Reported measurements

Experiment gives AgInTe2 (I-42d, chalcopyrite) a unit cell of a = 6.43 Å, c = 12.59 Å. Experiment gives CaGa2S4 (powder, orthorhombic, doped with 6 mol% Eu2+) a unit cell of a = 20.12 Å, b = 20.09 Å, c = 12.13 Å. Experiments find that Sc2Pb3TeO9 (cubic) has a unit cell of a = 8.12 Å. Experiment gives Rh2MnGe (Fm-3m, powder, L2_1 Heusler) a unit cell of a = 6.04 Å. Experiments find that Ni1.6Co0.4SiO4 (powder, olivine) has a unit cell of a = 4.74 Å, b = 10.16 Å, c = 5.94 Å. Experiments find that VBe2 (P63/mmc, MgZn2 type (C14)) has a unit cell of a = 4.39 Å, c = 7.13 Å. Experiment gives NH4H2AsO4 (I-42d, H2_2 (KH2PO4 type)) a unit cell of a = 7.72 Å, c = 7.76 Å. Experiment gives VF4 (powder, hexagonal cell indexing) a unit cell of a = 5.38 Å, c = 5.16 Å. Experiment gives FeAl2(PO4)2(OH)2(H2O)6 (vauxite) a unit cell of a = 9.13 Å. Experiment gives Zn2Pb4(SiO4)(Si2O7)(SO4) (queitite) a unit cell of a = 11.36 Å, b = 5.27 Å, c = 12.65 Å. Experiments find that Sn2P2S6 (monoclinic, second modification) has a unit cell of b = 7.49 Å. Experiments find that Cs3W2Cl9 (K7_1 type) has a unit cell of a = 7.36 Å, c = 17.09 Å. Experiment gives K2MnF3SO4 a unit cell of a = 7.26 Å, b = 8.45 Å, c = 10.77 Å. Experiment gives Al(BH4)3(NH3) (monoclinic) a unit cell of a = 11.15 Å, b = 11.42 Å, c = 11.97 Å. Experiment gives K2Te (Fm-3m, CaF2 type) a unit cell of a = 8.17 Å. Experiment gives ZnS (P63mc, wurtzite 10H) a unit cell of a = 3.82 Å, c = 31.2 Å. Experiments find that ReSi (P213, FeSi type) has a unit cell of a = 4.78 Å. Experiments find that Mn(BH4)2 (P3112, powder, 298 K) has a unit cell of a = 10.44 Å, c = 10.84 Å. Experiments find that Ag3Pb2Sb3S8 (diaphorite, orthorhombic) has a unit cell of a = 15.83 Å. Experiment gives Sr2CeO4 (film, orthorhombic, epitaxial on (100) SrTiO3) a unit cell of a = 6.12 Å, c = 3.6 Å. Experiment gives Sn2P2S6 (trigonal) a unit cell of a = 5.98 Å, c = 19.32 Å. Experiments find that Lu0.5Th0.5Os3B2 (P6/mmm, hexagonal CeCo3B2 type) has a unit cell of a = 5.52 Å, c = 3.06 Å. Experiments find that CaSiF6(H2O)2 (monoclinic) has a unit cell of a = 10.47 Å, b = 9.18 Å, c = 5.73 Å. Experiments find that Ag3.99Ba6Sn4.00S16 (cubic) has a unit cell of a = 14.71 Å. Experiment gives Pd5Bi3 (P63/mmc, β (high-temperature), Ni2In type) a unit cell of a = 4.51 Å, c = 5.82 Å. Experiments find that Mg3Sb2 (P-3m1, La2O3 type (D5_2)) has a unit cell of a = 4.57 Å, c = 7.23 Å. Experiments find that Fe2.82Ti0.18O4 (Fd-3m, inverse spinel) has a unit cell of a = 8.43 Å. Experiments find that UAlNi (P-62m, Fe2P type) has a unit cell of a = 6.75 Å. Experiments find that BaRh2Ge4S6 (orthorhombic) has a unit cell of a = 5.95 Å, b = 5.89 Å, c = 29.2 Å. Experiments find that MoF6 (cubic) has a unit cell of a = 6.23 Å. Experiments find that Cd1.10Mo6S8 has a unit cell of a = 9.44 Å, c = 10.72 Å. Experiment gives PbTaS3 (orthorhombic) a unit cell of a = 11.44 Å, b = 6.29 Å, c = 11.97 Å.